Experimental results

| composition | Debye temperature [K], measured |
|---|---|
| La (α, value at 0 K, calorimetric) | 150 |
| Ag (Fm-3m, fcc, approximate, calorimetric) | 215 |
| Sb (low-temperature value) | 211 |
| As (low-temperature limit, from T^3 law, calorimetric) | 282 |
| Al | 375 |
| HfCo2 (elastic) | 368 |
| BN (P63mc, wurtzite, low-temperature limit, from phonon density of states) | 2030 |
| In (low-temperature limit, from elastic constants extrapolated to 0 K, elastic, 0 K) | 111 |
| ReO3 (Pm-3m, ReO3 type, elastic, 78 K) | 544 |
| V3Si (Pm-3n, A15, from elastic constants, low temperature, elastic) | 300 |
| Hg (α) | 72 |
| W (fitted to heat capacity near half the Dulong-Petit value, calorimetric) | 310 |
| Sb (low-temperature limit where available, calorimetric) | 207 |
| FeS2 (from specific heat between half and 1.5 times theta, calorimetric) | 600 |
| WC (per gram-atom basis, average or preferred value, elastic) | 617 |
| Mg44.1Zn41.0Al14.9 (icosahedral quasicrystal) | 310 |
| (Mg0.4Fe0.6)2SiO4 (spinel, Debye fit to Cp, 350-700 K, calorimetric) | 840 |
| Re (approximate value) | 275 |
| CdSe | 135 |
| I (best fit of Debye curve to heat capacity over the range, calorimetric, 22 to 298 K) | 106 |
| Ni80P20 (amorphous, elastic) | 342 |
| Rh (bulk value, listed beside LEED surface values) | 350 |
| Si (calorimetric) | 625 |
| Ge38Sb8I8 (powder, clathrate-I, from isotropic displacement parameters, Debye model for framework atoms, diffraction) | 185 |